Reported measurements

[experimental] FeAs2 (marcasite type): unit cell = a = 2.86 Å
[experimental] MgAl(SO4)2F(H2O)14 (svyazhinite): unit cell = a = 6.217 Å, b = 13.306 Å, c = 6.255 Å
[experimental] La1.2Ba1.8CuO4.88 (P4/mbm, powder, tetragonal La2BaCuO5 type): unit cell = a = 6.946 Å, c = 5.871 Å
[experimental] Na6(SO4)2ClF (Fm-3m, H5_8 type): unit cell = a = 10.1 Å
[experimental] Bi4Ti3O12 (Aurivillius, B2cb): unit cell = a = 5.446 Å
[experimental] CaAl2Si6O16(H2O)4 (yugawaralite): unit cell = a = 6.725 Å
[experimental] Pd (corrected for zero-point effects): unit cell = a = 3.875 Å
[experimental] Al65Cu20Co15 (decagonal quasicrystal, period along tenfold axis, rounded, along c): unit cell = c = 4 Å
[experimental] BaPbTe2O6 (orthorhombic): unit cell = a = 5.941 Å, b = 8.598 Å, c = 13.856 Å
[experimental] Ca11(SiO4)4O2S (jasmundite): unit cell = a = 10.461 Å, c = 8.813 Å
[experimental] LuFeCuO4 (R-3m, (1,1)-type): unit cell = a = 3.465 Å
[experimental] Cu2BaSnSe4 (orthorhombic): unit cell = a = 11.111 Å, b = 11.227 Å, c = 6.744 Å